Values from experiment

## Ta (Im-3m, bcc)
Experimental results
melting point: 3263 K

## SiO2
Experimental results
melting point: 1943 K

## CuInTe2 (I-42d, chalcopyrite)
Experimental results
melting point: 1050 K

## CdTe
Experimental results
melting point: 1365 K

## TeCl4 (molecular lattice)
Experimental results
melting point: 497 K

## Mg
Experimental results
melting point: 923.15 K

## OsF6 (bcc)
Experimental results
melting point: 306.4 K

## NaOH(H2O)
Experimental results
melting point: 337 K